Measured properties

BaCu5.65S4.5 (R-3) | experimental | unit cell a = 21.05 Å, c = 9.26 Å
Na6Zr3Si9O27 (P63/mcm) | experimental | unit cell a = 11.59 Å, c = 9.95 Å
Mg0.97Zn0.03 (P63/mmc, hcp (A3)) | experimental | unit cell a = 3.2 Å, c = 5.19 Å
Sr10(ReO5)6I2 (apatite) | experimental | unit cell a = 7.47 Å, b = 18.65 Å, c = 10.7 Å